Values from experiment

Ca5(PO4)3F (P63/m, at 589 nm, fluorapatite, natural crystal, sodium light presumed, in the basal plane) | measured | refractive index 1.634
SiO2 (at 589 nm, tridymite, least principal value) | measured | refractive index 1.468
MnCl2(H2O)4 (at 589 nm, least principal value, 298 K) | measured | refractive index 1.555
Al2Si4O10(OH)2 (at 589 nm, pyrophyllite, greatest principal value) | measured | refractive index 1.599